YTiO3 (approximate) by measurement -> Curie temperature 30 K
FeB (orthorhombic) by measurement -> Curie temperature 590 K
CrBr3 by measurement -> Curie temperature 32.5 K
LiTbF4 (I41/a, scheelite) by measurement -> Curie temperature 2.8707 K
La2MnCoO6 (ordered perovskite) by measurement -> Curie temperature 230 K
MnCoSn (P63/mmc, Ni2In type) by measurement -> Curie temperature 145 K
La0.5Ca0.5MnO3 (ferromagnetic onset; antiferromagnetic charge-ordered below 135 K) by measurement -> Curie temperature 225 K
GdRh2 by measurement -> Curie temperature 73 K
Tb (P63/mmc, hcp, ferromagnetic to helimagnetic) by measurement -> Curie temperature 218 K
PrFe2 (polycrystal, cubic, in 5000 Oe) by measurement -> Curie temperature 543 K
La0.3Pr0.5Sr0.2MnO3 by measurement -> Curie temperature 188 K
Cu(NH4)2Br4(H2O)2 (sample I, from critical fit to specific heat) by measurement -> Curie temperature 1.675 K
NiMnSb (F-43m, C1_b) by measurement -> Curie temperature 750 K
GdRh by measurement -> Curie temperature 19.93 K
FePt (P4/mmm, L1_0 (CuAu type), ordered state, approximate) by measurement -> Curie temperature 750 K
Y4Co3 (amorphous, film) by measurement -> Curie temperature 450 K
Mn3GdC by measurement -> Curie temperature 150 K
YFe2 (Fd-3m, C15 cubic Laves) by measurement -> Curie temperature 542 K
YbFe2O4 (polycrystal, ferrimagnetic ordering, called Néel temperature) by measurement -> Curie temperature 256 K
Fe (bulk) by measurement -> Curie temperature 1043 K
GdFe2 (amorphous, sputtered) by measurement -> Curie temperature 500 K
Nd2Fe16CoN3 (R-3m, powder, Th2Zn17 type) by measurement -> Curie temperature 773 K
La0.7Sr0.1Ca0.2MnO3 by measurement -> Curie temperature 294 K
La0.765Pr0.085K0.15MnO3 by measurement -> Curie temperature 225 K
MnCo2O4 (spinel) by measurement -> Curie temperature 185 K
La0.65Sr0.35MnO3 (approximate) by measurement -> Curie temperature 375 K
Gd0.54Er0.46NiAl (upper of several magnetic transitions) by measurement -> Curie temperature 37 K
Sm0.15Pr0.4Sr0.45MnO3 by measurement -> Curie temperature 261.1 K
Co2CrAl (Fm-3m, L2_1) by measurement -> Curie temperature 305 K
Pr0.58Sr0.42MnO3 by measurement -> Curie temperature 300 K
La0.67Ca0.33MnO3 (perovskite) by measurement -> Curie temperature 267 K
La0.7Ca0.15Sr0.15MnO3 by measurement -> Curie temperature 335 K